- In2Se3 (film, α, transmittance): optical gap (lab-measured) 1.45 eV
- In2O3: optical gap (lab-measured) 2.5 eV
- SnO2 (film, optical absorption): optical gap (lab-measured) 3.86 eV